Cr (fully annealed bulk, 300 K) by measurement -> Poisson's ratio 0.21
Ni (fcc) by measurement -> Poisson's ratio 0.29
NaF by measurement -> Poisson's ratio 0.24
Si (Fd-3m, diamond, along [110]) by measurement -> Poisson's ratio 0.063
Co79Al10W11 (Pm-3m, L12, Hill average of measured single-crystal constants, 5 K) by measurement -> Poisson's ratio 0.29
PbTe by measurement -> Poisson's ratio 0.26
Ag0.43Pb18Sb1.2Te20 (polycrystal, hot pressed) by measurement -> Poisson's ratio 0.28
Mo (isotropic) by measurement -> Poisson's ratio 0.32
Nd (α, dhcp) by measurement -> Poisson's ratio 0.28
TiC (ceramic, hot-pressed, 298 K) by measurement -> Poisson's ratio 0.19
Pd (Fm-3m, fcc) by measurement -> Poisson's ratio 0.39
Si3N4 (amorphous, film, LPCVD) by measurement -> Poisson's ratio 0.22